Laboratory data

Q: What activation energy of ionic conduction has been measured for NaBr (883 to 1003 K)?
A: 1.64 eV.